Values from experiment

As measured, CoPt (P4/mmm, CuAuI type, ordered, for Co) is found to have an ordered moment of 1.6 μB. As measured, FeMnAs (P4/nmm, tetragonal, for Mn, 290 K) is found to have an ordered moment of 3.6 μB. As measured, TmTiO3 (polycrystal, for Tm) is found to have an ordered moment of 6 μB. As measured, TbAgSn (for Tb, along c, 4.2 K) is found to have an ordered moment of 8.5 μB. CrUO4 (Pbcn, for Cr) was studied experimentally, and its ordered moment equals 2.4 μB. La2CuO4 (for Cu) was studied experimentally, and its ordered moment equals 0.48 μB. NdCrO3 (for Nd, 4.2 K) was studied experimentally, and its ordered moment equals 1.9 μB. V2O3 (approximate; antiferromagnetic insulating phase, for V) was studied experimentally, and its ordered moment equals 1.2 μB.